Measured properties

As measured, Na2CoCrF7 is found to have a Curie-Weiss temperature of -40 K.

HoCu2Si2 was studied experimentally, and its Curie-Weiss temperature equals -3 K.